Measured properties

Task: give the experimental result for AsSBr (thermal gap from conductivity, conductivity versus temperature).
Answer: band gap 2.5 eV

Q: What band gap has been measured for ZnS?
A: 3.74 eV.

Q: What band gap has been measured for V2O5 (n-type, bulk oxide)?
A: 2.17 eV.

Task: give the experimental result for In0.5Al0.5P (zincblende).
Answer: band gap 2.35 eV

Q: What band gap has been measured for CdO (Fm-3m, rocksalt, indirect, 300 K)?
A: 0.84 eV.

Q: What band gap has been measured for GaTe (direct)?
A: 1.65 eV.

Q: What band gap has been measured for In2O3(ZnO)9?
A: 2.7 eV.

Q: What band gap has been measured for Si (intrinsic, 77 K)?
A: 1.18 eV.

Task: give the experimental result for PbSe (direct, at L point, 298 K).
Answer: band gap 0.29 eV

Q: What band gap has been measured for CdSnAs2 (I-42d, chalcopyrite)?
A: 0.28 eV.

Task: give the experimental result for CuGaSe2 (I-42d, chalcopyrite).
Answer: band gap 1.67 eV

Task: give the experimental result for CdTe (F-43m, zincblende, 0 K).
Answer: band gap 1.61 eV